Reported measurements

| composition | thermal conductivity [W/(m K)], measured |
|---|---|
| Be2C (303 K) | 8.4 |
| PbTe (lattice part, 298 K) | 2.4 |
| PbSe (cubic, 250 K) | 2 |
| Ti2AlN (lattice part, total minus Wiedemann-Franz electronic part; sample with RRR 8.5, 298 K) | 31 |